Values from experiment

Sc3CoC4 (C2/m, polycrystal, onset of broad transition) | experimental | superconducting temperature 4.5 K
CeCu2Si2 (I4/mmm, polycrystal, ThCr2Si2 type, sample with 2000 ppm Fe) | experimental | superconducting temperature 0.7 K
YBa2Cu3O6.49 (polycrystal, orthorhombic, transition midpoint) | experimental | superconducting temperature 37 K
Ca3Ir4Sn13 (Pm-3n, cP40) | experimental | superconducting temperature 7.1 K
Cr3Ru2 (P42/mnm, D8_b) | experimental | superconducting temperature 2.1 K
Nb (film, sputtered polycrystalline film, RRR 4.4, transition midpoint) | experimental | superconducting temperature 9.23 K
Bi (amorphous, film) | experimental | superconducting temperature 6.1 K
YBa2Cu3O7 (oxygen-deficient perovskite, zero resistance; O7-y) | experimental | superconducting temperature 93 K